Measured properties

PuO2 (298.15 K) | measured | standard entropy 66.13 J/(mol K)
NiMoO4 | measured | standard entropy 117.6 J/(mol K)
As (α, grey, 298 K) | measured | standard entropy 35.1 J/(mol K)
Sn2Sb2Se5 (298 K) | measured | standard entropy 396.8 J/(mol K)